Measured properties

- MgI2 (298 K): formation enthalpy (measured) -86.8 kcal/mol
- Na2B4O7(H2O)5 (298 K): formation enthalpy (measured) -1143.5 kcal/mol
- Sr5(IO6)2 (298 K): formation enthalpy (measured) -950.1 kcal/mol
- LiH (second-law value, 298 K): formation enthalpy (measured) -21.7 kcal/mol
- USi2 (298 K): formation enthalpy (measured) -31.2 kcal/mol
- TlI (298 K): formation enthalpy (measured) -29.7 kcal/mol
- Xe(H2O)6 (solid, 298 K): formation enthalpy (measured) -428 kcal/mol
- Nd2(SO4)3(H2O)5 (298 K): formation enthalpy (measured) -1301 kcal/mol
- CdCO3 (298 K): formation enthalpy (measured) -178.2 kcal/mol
- SrO2 (CaC2 type, 298 K): formation enthalpy (measured) -151.4 kcal/mol
- YbF3 (298 K): formation enthalpy (measured) -376 kcal/mol
- CdI2 (298 K): formation enthalpy (measured) -48.4 kcal/mol
- NdTe (298 K): formation enthalpy (measured) -72 kcal/mol
- CrB2 (hexagonal): formation enthalpy (measured) -30 kcal/mol
- LaSb (Fm-3m, NaCl type): formation enthalpy (measured) -70.8 kcal/mol
- PtAl (298 K): formation enthalpy (measured) -47.95 kcal/mol
- Bi2Se3 (free-energy function of solid estimated, 298 K): formation enthalpy (measured) -33.9 kcal/mol
- Cd3Ca (298 K): formation enthalpy (measured) -30 kcal/mol
- PH4Br (298 K): formation enthalpy (measured) -29.5 kcal/mol
- Zn3P2 (tetragonal, from red phosphorus, 298 K): formation enthalpy (measured) -39.5 kcal/mol
- V2O3: formation enthalpy (measured) -299 kcal/mol
- NdBi (Fm-3m, NaCl type): formation enthalpy (measured) -53.2 kcal/mol
- Eu(BrO3)3(H2O)9 (298 K): formation enthalpy (measured) -823.4 kcal/mol
- Cu3P (298 K): formation enthalpy (measured) -30.82 kcal/mol